Reported measurements

Co (limit as T approaches 0 K) was studied experimentally, and its Debye temperature equals 445 K. As measured, Hg (solid, fitted to heat capacity near half the Dulong-Petit value, calorimetric) is found to have a Debye temperature of 100 K. C (graphite, 298 K) was studied experimentally, and its Debye temperature equals 1550 K. As measured, Sb (fitted to heat capacity near half the Dulong-Petit value, calorimetric) is found to have a Debye temperature of 200 K. As measured, Na (fitted to heat capacity near half the Dulong-Petit value, calorimetric) is found to have a Debye temperature of 150 K. Au (from specific heat at moderately high temperatures, calorimetric) was studied experimentally, and its Debye temperature equals 186 K. As measured, Rb (effective value at T near half the Debye temperature, calorimetric) is found to have a Debye temperature of 60 K. As measured, B6As (elastic) is found to have a Debye temperature of 940 K. As measured, Ba8Ga16Sn30 (I-43m, type-VIII clathrate, calorimetric) is found to have a Debye temperature of 200 K. As measured, Al (calorimetric) is found to have a Debye temperature of 410 K. Be (P63/mmc, hcp) was studied experimentally, and its Debye temperature equals 1440 K. As measured, Li (approximate value) is found to have a Debye temperature of 350 K. Zn was studied experimentally, and its Debye temperature equals 245 K. Yb (low-temperature limit (0 K)) was studied experimentally, and its Debye temperature equals 118 K. Ir (from measurements near half the Debye temperature) was studied experimentally, and its Debye temperature equals 290 K. As measured, HfMoNbTiZr (Im-3m, bcc, calorimetric) is found to have a Debye temperature of 263 K. As measured, K (fitted to room-temperature data, calorimetric, 298 K) is found to have a Debye temperature of 100 K. Nb0.85Zr0.15 (polycrystal, arc-melted, annealed at 1000 C, calorimetric) was studied experimentally, and its Debye temperature equals 234 K. LiF (low-temperature limit, T^3 region, calorimetric) was studied experimentally, and its Debye temperature equals 750 K. RbI (Fm-3m, NaCl structure, from room-temperature elastic constants, elastic, 298 K) was studied experimentally, and its Debye temperature equals 108 K. Ba8Pd3.9Si42.1 (type-I clathrate) was studied experimentally, and its Debye temperature equals 242 K. Si3N4 was studied experimentally, and its Debye temperature equals 1150 K. As measured, LiF (elastic, 298 K) is found to have a Debye temperature of 702 K. CaO (Fm-3m, rock salt, from elastic constants, Hill average, elastic, 298 K) was studied experimentally, and its Debye temperature equals 673 K. Zn (elastic) was studied experimentally, and its Debye temperature equals 303 K. As measured, KCl (from elastic data, averaged over directions, elastic, 3 K) is found to have a Debye temperature of 246 K. As measured, Sn (mostly from very low temperature heat capacity, calorimetric) is found to have a Debye temperature of 200 K. Cu0.748Zn0.252 (polycrystal, α, diffraction) was studied experimentally, and its Debye temperature equals 274 K. As measured, MgAl2O4 (Fd-3m, spinel, elastic) is found to have a Debye temperature of 887 K. NaCl (Fm-3m, NaCl structure, low-temperature limit, calorimetric, 0 K) was studied experimentally, and its Debye temperature equals 321 K. Na (approximate value) was studied experimentally, and its Debye temperature equals 160 K. K (Im-3m, bcc) was studied experimentally, and its Debye temperature equals 91 K.